Measured properties

[experimental] SiC (ceramic, hot-pressed, 873 K): thermal conductivity = 50 W/(m K)
[experimental] Mg3Si4O10(OH)2 (talc, parallel to cleavage plane, average, in the basal plane): thermal conductivity = 11.5 W/(m K)
[experimental] HfO2 (monoclinic, 823 K): thermal conductivity = 2.2 W/(m K)
[experimental] Cu2O (200 K): thermal conductivity = 7.3 W/(m K)
[experimental] B4C (approximate value, 298 K): thermal conductivity = 40 W/(m K)
[experimental] Al2O3 (ceramic, 99.5% pure substrate, density 3.85 g/cm3, 773 K): thermal conductivity = 11.7 W/(m K)
[experimental] LiF (isotopically pure 7Li, 273 K): thermal conductivity = 10 W/(m K)
[experimental] BeO (ceramic, 99.5% BeO ceramic, 298 K): thermal conductivity = 250 W/(m K)
[experimental] Sn (273 K): thermal conductivity = 63.93 W/(m K)
[experimental] SiO2 (amorphous, fused silica, 99.99% pure, 296 K): thermal conductivity = 1.4 W/(m K)
[experimental] Al2O3 (sapphire, before irradiation): thermal conductivity = 25.1 W/(m K)
[experimental] GaP: thermal conductivity = 133 W/(m K)